Laboratory data

Researchers measured K2SeO4 (at 671 nm, orthorhombic, middle principal value) and found that its refractive index is 1.5357.
Researchers measured BeAlSiO4(OH) (at 589 nm, euclase, middle principal value) and found that its refractive index is 1.655.
When ZrSiO4 (zircon, average value) is measured, the refractive index is 1.95.
When CdI2 (at 589 nm, least principal value) is measured, the refractive index is 2.17.
When LiCl (Fm-3m, rocksalt) is measured, the refractive index is 1.66.
When NaAlSi3O8 (albite, approximate mean value, natural mineral) is measured, the refractive index is 1.53.
Researchers measured SiO2 (at 589 nm, quartz, synthetic crystal, least principal value) and found that its refractive index is 1.544.
When Al2SiO5 (andalusite, red light, natural mineral, least principal value) is measured, the refractive index is 1.632.
When ZnSe (at 10000 nm, approximate value, near 1000 cm-1, 298 K) is measured, the refractive index is 2.41.
When MnSO4(H2O)4 (at 589 nm, monoclinic, greatest principal value) is measured, the refractive index is 1.522.
When K2MnF5(H2O) (P21/m, at 486 nm, least principal value) is measured, the refractive index is 1.412.
When K3InBr6 is measured, the refractive index is 1.704.